formula & method & unit cell \\
\hline
ZrSiO4 (I41/amd, zircon, natural, 1.2 wt% HfO2) & experiment & a = 6.604 Å, c = 5.98 Å \\
La0.64Ti0.92Nb0.08O2.99 (P4/mmm, powder, A-site-deficient double perovskite, tetragonal, 1281 K) & experiment & a = 3.902 Å, c = 7.912 Å \\
KI (starting material) & experiment & a = 7.066 Å \\
SiO2 (coesite, monoclinic setting with gamma = 120 deg, 296 K) & experiment & a = 7.143 Å, c = 12.36 Å \\
ZnIn2S4 (polytype IIb) & experiment & c = 24.68 Å \\
Al2O3 (δ) & experiment & a = 7.943 Å, c = 23.5 Å \\
Sm2Pb4Se7 (cubic) & experiment & a = 7.97 Å \\
UPtAl (P-62m, Fe2P type, along a) & experiment & a = 7.012 Å \\
Ce2Sc3Si4 (orthorhombic) & experiment & a = 7.248 Å, b = 14.255 Å, c = 7.551 Å \\
HfGeO4 (I41/a, scheelite) & experiment & a = 4.85 Å, c = 10.5 Å \\
YH0.12 (775 K) & experiment & a = 3.67 Å, c = 5.817 Å \\
Fe8Si2O10(OH)8 (cronstedtite) & experiment & a = 5.49 Å, b = 9.51 Å, c = 7.32 Å \\
NdFeO3 (293 K) & experiment & a = 5.452 Å, b = 5.591 Å, c = 7.767 Å \\
CaSnO3 (orthorhombic perovskite (GdFeO3 type)) & experiment & a = 5.532 Å, b = 5.681 Å, c = 7.906 Å \\
NbN (ε, hexagonal) & experiment & c = 11.25 Å \\
BaPt2 (Fd-3m, MgCu2 type) & experiment & a = 7.904 Å \\
K2PtCl4 (tetragonal) & experiment & a = 7.004 Å \\
Cd10(PO4)6(OH)2 (P63/m, apatite) & experiment & a = 9.335 Å, c = 6.664 Å \\
Ag2Se (high-naumannite, cubic, 443 K) & experiment & a = 4.993 Å \\
CsPbI3 (γ, orthorhombic perovskite) & experiment & a = 8.864 Å, b = 12.484 Å, c = 8.578 Å \\
NiS (R3m, millerite) & experiment & a = 9.611 Å, c = 3.151 Å \\
CdIn2Te4 (I-4) & experiment & c = 12.3 Å \\
Ba0.95Ca0.05Ti0.95Zr0.04Sn0.01O3 (P4mm, tetragonal perovskite, coexists with orthorhombic phase, 298 K) & experiment & a = 4.009 Å, c = 4.037 Å \\
Na2Zn(SO4)2(H2O)4 (changoite, slightly deuterated) & experiment & a = 5.536 Å, b = 8.249 Å, c = 11.078 Å \\
Mg41Nd5 (I4/m, Mg41Ce5 type) & experiment & a = 14.76 Å \\
NbO(NO3)3 (powder, tetragonal) & experiment & c = 5.33 Å \\
MnMgSnO4 (Fd-3m, spinel) & experiment & a = 8.66 Å \\
Cd(OH)N3 (α, single-layer lattice) & experiment & a = 6.18 Å, c = 7.1 Å \\
YFeAl (P63/mmc, MgZn2 type) & experiment & a = 5.41 Å, c = 8.81 Å \\
CuCe3SiS7 (hexagonal) & experiment & a = 10.19 Å \\
Ru3Be17 (Im-3, Ru3Be17 type) & experiment & a = 11.337 Å \\
KVO3 & experiment & a = 5.176 Å, b = 10.794 Å, c = 5.68 Å \\